Values from experiment

According to lab measurements, AlN (ceramic, commercial substrate grade) has a linear thermal expansion coefficient of 4.6 10⁻⁶/K.

In the laboratory, CuInSe2 (I-42d, chalcopyrite) shows a linear thermal expansion coefficient of 7.1 10⁻⁶/K.